Q: What monoclinic angle β has been measured for NiTa2Se7 (123 K)?
A: 109 °.

Q: What monoclinic angle β has been measured for KMnF4 (monoclinic, 298 K)?
A: 91 °.

Q: What monoclinic angle β has been measured for Ba(VO)2(PO4)2(H2O)4?
A: 90 °.

Q: What monoclinic angle β has been measured for Li3In2(PO4)3 (β, monoclinic high-temperature modification)?
A: 90 °.

Q: What monoclinic angle β has been measured for Y2Rh3Ge5 (Lu2Co3Si5 type)?
A: 92 °.

Q: What monoclinic angle β has been measured for YTaO4 (M' (monoclinic))?
A: 96 °.

Task: give the experimental result for Pt6Si5 (Pt6Si5 type (mP22)).
Answer: monoclinic angle β 87 °

Task: give the experimental result for Li4SiO4 (monoclinic).
Answer: monoclinic angle β 90 °